By experiment, one obtains for Li0.6W4Nb26O77 (powder, monoclinic cell) a unit cell of a = 29.73 Å, b = 3.821 Å, c = 25.99 Å.